{"formula": "MgSO4KCl(H2O)3 (kainite)", "source": "lab-measured", "density [g/cm³]": 2.2}
{"formula": "BaFe12O17F2 (P63/mmc, magnetoplumbite)", "source": "lab-measured", "density [g/cm³]": 5.2}
{"formula": "Cu3Al4(PO4)2(OH)12(H2O)2 (sieleckiite, measured specific gravity)", "source": "lab-measured", "density [g/cm³]": 3}
{"formula": "CsI (Pm-3m, CsCl structure, 295 K)", "source": "lab-measured", "density [g/cm³]": 4.5}
{"formula": "Mo2C (hexagonal, theoretical (from lattice))", "source": "lab-measured", "density [g/cm³]": 9.2}
{"formula": "NiSO3(H2O)6 (R3, hexagonal)", "source": "lab-measured", "density [g/cm³]": 2}
{"formula": "MgWO4 (P2/c, monoclinic)", "source": "lab-measured", "density [g/cm³]": 6.8}
{"formula": "LuCl3(H2O)6", "source": "lab-measured", "density [g/cm³]": 2.7}
{"formula": "Pu (δ' (body-centred tetragonal), X-ray density, 750 K)", "source": "lab-measured", "density [g/cm³]": 16}
{"formula": "KSn5Bi5Se13 (monoclinic)", "source": "lab-measured", "density [g/cm³]": 6.7}
{"formula": "Cr2O3 (R-3c, corundum)", "source": "lab-measured", "density [g/cm³]": 5.2}
{"formula": "B2O3 (amorphous)", "source": "lab-measured", "density [g/cm³]": 1.9}
{"formula": "NH4F (solid, printed as specific gravity)", "source": "lab-measured", "density [g/cm³]": 1}
{"formula": "Mg10Si3O18H4 (superhydrous phase B, zero-pressure density)", "source": "lab-measured", "density [g/cm³]": 3.3}
{"formula": "K2CrO4 (Pnma, tarapacaite, synthetic)", "source": "lab-measured", "density [g/cm³]": 2.7}
{"formula": "Na1.84Ca0.20Fe1Mg2.38Al1.66Ti0.06Si7.92O22(OH)2 (C2/m, glaucophane)", "source": "lab-measured", "density [g/cm³]": 3.1}
{"formula": "FeCr2O4 (Fd-3m, spinel, X-ray density from cell)", "source": "lab-measured", "density [g/cm³]": 5.1}
{"formula": "Al2O3 (γ (spinel))", "source": "lab-measured", "density [g/cm³]": 3.7}
{"formula": "LiYb(MoO4)2(H2O)2 (powder, 298 K)", "source": "lab-measured", "density [g/cm³]": 4.2}
{"formula": "SiC (pore-free)", "source": "lab-measured", "density [g/cm³]": 3.2}
{"formula": "MgPt(CN)4(H2O)7", "source": "lab-measured", "density [g/cm³]": 2.2}
{"formula": "Cu2SrGeS4 (trigonal, directly measured density)", "source": "lab-measured", "density [g/cm³]": 4}
{"formula": "Ag1.1Hg0.9 (P63/mmc, schachnerite, calculated from X-ray cell)", "source": "lab-measured", "density [g/cm³]": 13}
{"formula": "Cs (given as specific gravity, 293 K)", "source": "lab-measured", "density [g/cm³]": 1.9}
{"formula": "MgCO3 (298 K)", "source": "lab-measured", "density [g/cm³]": 3}
{"formula": "Pt0.826Rh0.174 (298 K)", "source": "lab-measured", "density [g/cm³]": 20}
{"formula": "Ca6MnBe4(SiO4)2(Si2O7)2(OH)2 (Pnma, harstigite, calculated from cell)", "source": "lab-measured", "density [g/cm³]": 3.2}
{"formula": "Sr2HoSbO6 (tetragonal)", "source": "lab-measured", "density [g/cm³]": 6.7}
{"formula": "Na2FeFe(CN)6 (theoretical (crystallographic) density)", "source": "lab-measured", "density [g/cm³]": 2.2}
{"formula": "SiC (α, whiskers with 10-20% particles)", "source": "lab-measured", "density [g/cm³]": 3.2}
{"formula": "Li4RhH5 (Cmcm, orthorhombic, X-ray density from unit cell)", "source": "lab-measured", "density [g/cm³]": 2.9}
{"formula": "Co3(AsO4)2(H2O)8 (erythrite, 288 K)", "source": "lab-measured", "density [g/cm³]": 3.2}